Values from experiment

## Ti (0 K)
Measured results
cohesive energy: 4.86 eV per atom

## TeO2
Measured results
cohesive energy: 3.57 eV per atom

## AlBr3
Measured results
cohesive energy: 2.95 eV per atom

## Ni (heat of sublimation at 298 K, 298 K)
Measured results
cohesive energy: 4.47 eV per atom

## K (Im-3m, bcc)
Measured results
cohesive energy: 0.94 eV per atom

## Tc (0 K)
Measured results
cohesive energy: 6.85 eV per atom

## FeBr2
Measured results
cohesive energy: 3.09 eV per atom

## Ti (sublimation energy)
Measured results
cohesive energy: 4.7 eV per atom

## NbS2
Measured results
cohesive energy: 5.68 eV per atom

## Cr
Measured results
cohesive energy: 4.18 eV per atom

## Au (heat of atomization)
Measured results
cohesive energy: 3.82 eV per atom

## Co (P63/mmc, hcp)
Measured results
cohesive energy: 4.386 eV per atom